[measured] ErOOH: magnetic order = antiferromagnetic